Measured properties

Experiments find that GaAs0.99Sb0.01 (film, vapour-grown epitaxial single crystal, 4.7e16 electrons/cm3 at 300 K, 77 K) has an electron mobility of 4980 cm²/(V s).
Experiment gives CdTe (n-type, grown from CdCl2 solution at 675 C, approximate) an electron mobility of 1040 cm²/(V s).
Experiment gives Fe3O4 (film, 2.3e+21 carriers per cm³, effective, 40 nm patterned epitaxial film, slope at 30 T, Hall, 120 K) an electron mobility of 0.025 cm²/(V s).
Experiments find that GaAs (semi-insulating, undoped, Hall, 420 K) has an electron mobility of 3600 cm²/(V s).